Laboratory data

As measured, Si (film, LPCVD polycrystalline) is found to have a density of 2330 kg/m³.